Laboratory data

Q: What refractive index has been measured for Zn(BO2)2 (at 589 nm, greatest principal value)?
A: 1.7.

Q: What refractive index has been measured for Th(SO4)2(H2O)8 (monoclinic)?
A: 1.5.

Q: What refractive index has been measured for Al2O3 (R-3c, at 589.3 nm, corundum, in the basal plane, 293 K)?
A: 1.8.

Task: give the experimental result for BeAl2O4 (Pnma, at 589 nm, chrysoberyl, Cr-doped, greatest principal value).
Answer: refractive index 1.8

Q: What refractive index has been measured for Na3MgCO3PO4 (at 589 nm, bradleyite, greatest principal value)?
A: 1.6.

Task: give the experimental result for Pb5(PO4)3Cl (at 589 nm, pyromorphite, in the basal plane).
Answer: refractive index 2.1

Q: What refractive index has been measured for Nb0.5Ti0.5 (at 1000 nm, annealed)?
A: 2.5.

Q: What refractive index has been measured for Fe3O4 (at 550 nm)?
A: 2.6.

Task: give the experimental result for ZnS (at 13000 nm).
Answer: refractive index 2.1

Q: What refractive index has been measured for NaCl (optical range)?
A: 1.5.

Q: What refractive index has been measured for Gd2Ti2O7 (film, approximate)?
A: 2.3.

Task: give the experimental result for SiO2 (at 550 nm, quartz, in the basal plane, 300 K).
Answer: refractive index 1.5

Q: What refractive index has been measured for ZnS (ceramic, at 900 nm, optical ceramic grade KO-2, 293 K)?
A: 2.3.

Task: give the experimental result for NH4Cl (at 589.3 nm, solid, 300 K).
Answer: refractive index 1.6

Q: What refractive index has been measured for Mn3Al2Si3O12 (at 589 nm, spessartite garnet)?
A: 1.8.

Q: What refractive index has been measured for Cs3Sb (film, at 600 nm)?
A: 3.3.

Q: What refractive index has been measured for Li2SO4 (P21/c, at 589 nm, monoclinic, middle principal value)?
A: 1.5.

Task: give the experimental result for Li(N2H5)SO4 (at 546 nm, along a, 298 K).
Answer: refractive index 1.5

Q: What refractive index has been measured for Ca2Ba(SiO3)3 (at 589 nm, least principal value)?
A: 1.7.

Q: What refractive index has been measured for Al2O3 (at 76.2 nm)?
A: 0.92.

Q: What refractive index has been measured for Bi2O3 (film, at 9000 nm, e-beam evaporated film)?
A: 2.2.

Task: give the experimental result for KNO3 (at 589 nm, orthorhombic, greatest principal value, 298 K).
Answer: refractive index 1.5

Task: give the experimental result for Al2O3 (α, along c).
Answer: refractive index 1.8

Q: What refractive index has been measured for SiO2 (at 198413 nm, quartz, along c, 298 K)?
A: 2.2.

Task: give the experimental result for MnO(OH) (at 671 nm, manganite, lithium light, greatest principal value).
Answer: refractive index 2.5

Task: give the experimental result for SnO2 (P42/mnm, at 800 nm, rutile, approximate value, along c).
Answer: refractive index 2.1

Task: give the experimental result for Mn(OH)2 (P-3m1, pyrochroite, red light, mineral, along c).
Answer: refractive index 1.7

Q: What refractive index has been measured for NiSiF6(H2O)6 (at 589 nm, along c)?
A: 1.4.

Task: give the experimental result for CaB2O4(H2O)2 (P21/c, at 589 nm, uralborite, least principal value).
Answer: refractive index 1.6

Task: give the experimental result for NaAlSi3O8 (at 589 nm, albite, middle principal value).
Answer: refractive index 1.5

Q: What refractive index has been measured for NaCl (at 589 nm, rock salt)?
A: 1.6.

Task: give the experimental result for AgCl (at 4000 nm).
Answer: refractive index 2